Reported measurements

In the laboratory, FeOOH (akaganeite) shows a unit cell of a = 10.48 Å, c = 3.06 Å.
In the laboratory, CBr4 (I (face-centred cubic)) shows a unit cell of a = 8.82 Å.